Measured properties

compound	melting point (lab-measured) [K]
Zn	692.73
CuI	878.15
MnO (cubic)	2058
Cu2S (I)	1400
InP (F-43m, sphalerite, congruent, assessed from literature data)	1335
TaC	4100
ZrO2	2975
BeO (P63mc, wurtzite)	2850